Values from experiment

Li2SO4(H2O) (at 667.8 nm, greatest principal value, 298 K) by measurement -> refractive index 1.4838
Na2BaMnTiB2Si6O20 (P6/m, at 589 nm, tienshanite, along c) by measurement -> refractive index 1.653
Al(UO2)2(PO4)2(OH)(H2O)8 (at 589 nm, threadgoldite, least principal value) by measurement -> refractive index 1.573
KMgSO4Cl(H2O)3 (at 589 nm, kainite, middle principal value) by measurement -> refractive index 1.505
Mn3Al2(SiO4)3 (at 671 nm, spessartine, natural mineral) by measurement -> refractive index 1.794
KCl (sylvite, infrared window) by measurement -> refractive index 1.49
Ca(IO3)2(H2O)6 (at 1060 nm, along b, 298 K) by measurement -> refractive index 1.625
ZnS (near band gap, long-wavelength side, 300 K) by measurement -> refractive index 2.4
BeMg3Al8O16 (at 589 nm, taaffeite, single value) by measurement -> refractive index 1.721
Na2Fe5Si8O22(OH)2 (at 589 nm, riebeckite, greatest principal value) by measurement -> refractive index 1.697
KMgCl3(H2O)6 (Pnna, at 589 nm, carnallite, greatest principal value) by measurement -> refractive index 1.496
GaP (at 326.3 nm) by measurement -> refractive index 4.196
BaTiO3 (amorphous, film, quasi-amorphous polar film under compressive stress, along out of plane) by measurement -> refractive index 1.76
SiC (at 410 nm, 298 K) by measurement -> refractive index 2.75
Cu2Pb5(SO4)3(CO3)(OH)6 (Pmn21, at 589 nm, caledonite, least principal value) by measurement -> refractive index 1.818
SiO2 (at 331126 nm, quartz, along c, 298 K) by measurement -> refractive index 2.156
Al2SiO5 (P-1, at 589 nm, kyanite, mean over optical directions) by measurement -> refractive index 1.723
PbSO4 (at 589 nm, anglesite, least principal value, 323 K) by measurement -> refractive index 1.8764
BaSi2O5 (at 589 nm, β-sanbornite, middle principal value) by measurement -> refractive index 1.616
ZrSiO4 (at 589 nm, zircon, high zircon, greatest principal value) by measurement -> refractive index 2.01
NaNdF4 (P-6, hexagonal, in the basal plane) by measurement -> refractive index 1.493
TiO2 (at 632.8 nm, along c) by measurement -> refractive index 2.9
P2O5 (at 589 nm, R form, middle principal value) by measurement -> refractive index 1.578
MgF2 (film, at 1000 nm) by measurement -> refractive index 1.33
GaAs (at 1064 nm) by measurement -> refractive index 3.43
Na4P2O7(H2O)10 (at 535 nm, middle principal value) by measurement -> refractive index 1.4551
Pt(NH3)2(NO2)2 (at 589 nm, monoclinic, cis isomer, middle principal value) by measurement -> refractive index 1.742
S (Fddd, at 589 nm, α, greatest principal value) by measurement -> refractive index 2.248
FeAl2O4 (Fd-3m, at 589 nm, hercynite (spinel)) by measurement -> refractive index 1.8
Al2O3 (at 589 nm, sillimanite type, orthorhombic, possibly stabilised by Ni ions) by measurement -> refractive index 1.63
Na2HAsO4(H2O)7 (at 535 nm, Tl light, least principal value) by measurement -> refractive index 1.4654
LiIO3 (at 589.6 nm, in the basal plane, 288 to 291 K) by measurement -> refractive index 1.8875